Reported measurements

As measured, Ti (P63/mmc, hcp) is found to have a unit cell of a = 2.95 Å, c = 4.68 Å. UPSe (P4/nmm, ZrSiS type) was studied experimentally, and its unit cell equals a = 3.95 Å, c = 8.19 Å. As measured, Ba2Ti2Fe2As4O (I4/mmm, intergrowth of BaFe2As2 and BaTi2As2O) is found to have a unit cell of a = 4.03 Å, c = 27.34 Å. Fe0.5Cu0.5Cr2S4 (F-43m, powder, cation-ordered spinel, 298 K) was studied experimentally, and its unit cell equals a = 9.91 Å. As measured, Ni3O2(OH)4 (hexagonal) is found to have a unit cell of a = 3.04 Å, c = 14.6 Å. As measured, Ca6(Cr(OH)6)2(SO4)3(H2O)26 (P63/mmc, bentorite) is found to have a unit cell of a = 22.35 Å, c = 21.41 Å. AgNbO3 (orthorhombic perovskite, pseudo-monoclinic perovskite subcell, a = b, not the orthorhombic cell, 293 K) was studied experimentally, and its unit cell equals a = 3.94 Å. Co2MnSi (Fm-3m, L21) was studied experimentally, and its unit cell equals a = 5.67 Å. As measured, CuH10(AsO4)4 is found to have a unit cell of a = 5.39 Å, b = 7.63 Å, c = 8.3 Å. As measured, Hg3CrO4S2 (edoylerite, monoclinic) is found to have a unit cell of b = 14.83 Å. CaBa6Ga4Sb9 (orthorhombic) was studied experimentally, and its unit cell equals a = 10.79 Å, b = 17.91 Å, c = 7.06 Å. CaSrGaMnO5.035 (brownmillerite) was studied experimentally, and its unit cell equals a = 5.31 Å, b = 15.77 Å, c = 5.48 Å.